Values from experiment

SrEr2Se4 (CaFe2O4 type) | lab-measured | unit cell a = 12.48 Å, b = 14.81 Å, c = 4.12 Å
Ag2S (argentite, cubic) | lab-measured | unit cell a = 4.87 Å
CoGe1.5Te1.5 (skutterudite) | lab-measured | unit cell a = 8.73 Å
(NbO)2P4O13 | lab-measured | unit cell a = 6.59 Å, b = 8.4 Å, c = 10.84 Å
Ga3K (I-4m2, Ga3Rb type) | lab-measured | unit cell c = 14.78 Å
HgIn2Te4 (defect chalcopyrite, structure assignment uncertain, 298 K) | lab-measured | unit cell a = 6.19 Å, c = 12.37 Å
Y(BH4)3 (β (high-temperature, fcc)) | lab-measured | unit cell a = 11.01 Å
RbCuZnS2 (tetragonal, along c) | lab-measured | unit cell c = 13.6 Å
PbTa2O6 (orthorhombic, related to tetragonal tungsten bronze) | lab-measured | unit cell a = 17.68 Å, b = 17.72 Å
CaSO4(H2O)0.5 (powder, bassanite, deuterated, 298 K) | lab-measured | unit cell c = 12.68 Å
Cu3N (cubic) | lab-measured | unit cell a = 3.8 Å
Ni3Sn (P63/mmc, LT, Mg3Cd type) | lab-measured | unit cell a = 5.3 Å
OsSe2 (Pa-3, pyrite) | lab-measured | unit cell a = 5.93 Å
Ba8B0.32Al14Si31 (Pm-3n, type I clathrate) | lab-measured | unit cell a = 10.61 Å
FeCO3 (siderite) | lab-measured | unit cell a = 4.69 Å, c = 15.37 Å
HoH3 (fcc, high-pressure phase, extrapolated to ambient pressure) | lab-measured | unit cell a = 5.25 Å
Ba0.63Ru2.74Ga1.26O8 (hollandite, tetragonal) | lab-measured | unit cell a = 9.85 Å, c = 2.98 Å
Mg3Al2(SiO4)3 (Ia-3d, pyrope garnet) | lab-measured | unit cell a = 11.53 Å
Yb2O3 (Ia-3, cubic C-type (bixbyite)) | lab-measured | unit cell a = 10.43 Å
PdSi (MnP type) | lab-measured | unit cell a = 5.62 Å, b = 3.39 Å, c = 6.15 Å
CuMgSb (C1) | lab-measured | unit cell a = 6.15 Å
Mg4.95Fe0.05(SiO4)2F1.3(OH)0.7 (chondrodite, P21/b setting, a unique, alpha 109.059 deg) | lab-measured | unit cell a = 4.73 Å, b = 10.25 Å, c = 7.84 Å
VC (face-centred cubic) | lab-measured | unit cell a = 4.19 Å
Hf2Ni2Sn (P42/mnm) | lab-measured | unit cell a = 7.03 Å, c = 6.76 Å
YbP (Fm-3m, NaCl type) | lab-measured | unit cell a = 5.55 Å
CaY(CO3)2F (synchysite) | lab-measured | unit cell a = 12.04 Å, b = 6.96 Å, c = 18.44 Å
Mn4N (perovskite) | lab-measured | unit cell a = 3.86 Å
ZrP (P63/mmc, β, TiAs type, 298 K) | lab-measured | unit cell a = 3.68 Å, c = 12.55 Å
Sm3Ni7B2 (P63/mmc, 298 K) | lab-measured | unit cell a = 5.14 Å, c = 14.35 Å
Ga2Se3 (F-43m, α, disordered-vacancy zincblende type) | lab-measured | unit cell a = 5.42 Å
Cu6Sn5 (NiAs-type, monoclinic C2/c) | lab-measured | unit cell a = 11.02 Å, b = 7.28 Å, c = 9.83 Å
Cu0.70TiS2 (R-3m, AgCrSe2 (h.t.) type) | lab-measured | unit cell a = 3.44 Å, c = 18.9 Å